[experimental] AlB2 (P6/mmm, AlB2 type): unit cell = a = 3.009 Å, c = 3.262 Å
[experimental] PtO (tetragonal, PdO type): unit cell = c = 5.34 Å